| formula | unit cell, experimental |
|---|---|
| Nb3Ir (Pm-3n, A15, 298 K) | a = 5.131 Å |
| CoP1.5As1.5 (Im-3, powder, skutterudite, 298 K) | a = 7.965 Å |
| Co0.3Fe0.7Si | a = 4.47 Å |
| GdSbTe3 (R-3m, Bi2Te2S type) | a = 4.16 Å, c = 30.24 Å |
| PbTe (cubic) | a = 6.44 Å |
| DyMn2 (Fd-3m, C15 Cu2Mg type) | a = 7.564 Å |
| K2Zn2(SO4)3 (langbeinite, cubic) | a = 9.925 Å |
| Fe7S8 (hexagonal) | a = 6.867 Å, c = 17.062 Å |
| SbAs (R-3m, stibarsen, arsenic type) | a = 4.02 Å, c = 10.81 Å |
| Y2Co12.4Si1.6B | a = 8.576 Å, c = 11.623 Å |
| ThIr2 (Fd-3m, MgCu2 type) | a = 7.662 Å |
| Tl2Ba2CaCu2O8 (I4/mmm, 2212, refined with Cu on Tl site and about 12% Tl on Ca site, 130 K) | a = 3.85 Å, c = 29.249 Å |
| K2Sn2O3 (R-3m, rhombohedral) | a = 6.001 Å, c = 14.327 Å |
| SiSe2 (SiS2 type) | a = 9.76 Å, b = 6.03 Å |
| Sr2Ce3F(SiO4)3 (P63/m, apatite) | a = 9.678 Å, c = 7.19 Å |
| LiNbO3 (R3c, stoichiometric, hexagonal axes) | a = 5.147 Å, c = 13.856 Å |